{"formula": "PbCl2 (290 K)", "source": "experimental", "density [g/cm³]": 5.84}
{"formula": "ZnIn2Se4 (tetragonal, directly measured)", "source": "experimental", "density [g/cm³]": 5.36}
{"formula": "Cu2S (293 to 298 K)", "source": "experimental", "density [g/cm³]": 5.6}
{"formula": "Na2Ca(CO3)2 (hexagonal)", "source": "experimental", "density [g/cm³]": 2.54}
{"formula": "Cu5TlSbS2 (rohaite)", "source": "experimental", "density [g/cm³]": 7.752}
{"formula": "Ba2PBr (R-3m, anti-α-NaFeO2 type)", "source": "experimental", "density [g/cm³]": 4.33}
{"formula": "Fe3Al4(PO4)4(OH)6(H2O)2 (gormanite)", "source": "experimental", "density [g/cm³]": 3.13}
{"formula": "Ru2B5", "source": "experimental", "density [g/cm³]": 9.2}